Values from experiment

Rb2Ce(SO4)3(H2O)2 (at 589 nm, greatest principal value) by measurement -> refractive index 1.698